Values from experiment

- CrB2 (P6/mmm, AlB2 type): thermal conductivity (measured) 22.3 W/(m K)
- K2Cr2O7 (parallel to main crystal axis, 83 K): thermal conductivity (measured) 1.7 W/(m K)
- Mo (173 K): thermal conductivity (measured) 146 W/(m K)
- LiCaAlF6 (along c): thermal conductivity (measured) 5.1 W/(m K)
- Ti0.31667Zr0.31667Hf0.31667V0.025Ta0.025CoSb (polycrystal, half-Heusler, lattice part, 323 K): thermal conductivity (measured) 4 W/(m K)
- Na0.46Ca0.54Al1.54Si2.46O8 (powder, labradorite, bulk mineral average, from water-saturated powder): thermal conductivity (measured) 1.51 W/(m K)
- Ag (pure, 293 K): thermal conductivity (measured) 407 W/(m K)
- SiC (4e+19 carriers per cm³, p-type, Al-doped, 273 K): thermal conductivity (measured) 140 W/(m K)
- Si3N4 (ceramic): thermal conductivity (measured) 24 W/(m K)
- MnO2 (298 K): thermal conductivity (measured) 7.234 W/(m K)
- Fe0.64Ni0.36 (Invar): thermal conductivity (measured) 13 W/(m K)
- Ni (highest-purity specimen, 100 K): thermal conductivity (measured) 158 W/(m K)